Experimental results

## InSb (intrinsic, drift, 300 K)
Lab-measured results
hole mobility: 0.075 m²/(V s)

## Si (Fd-3m, diamond, intrinsic, 77 K)
Lab-measured results
hole mobility: 1.1 m²/(V s)

## Ge (photoexcited holes under room-temperature background radiation, Cu-doped, donors 1.1e14, acceptors 2.5e15 cm-3, Hall, 15 K)
Lab-measured results
hole mobility: 7.1 m²/(V s)

## ZnS (P63mc, wurtzite, highest value, Hall, 300 K)
Lab-measured results
hole mobility: 0.01 m²/(V s)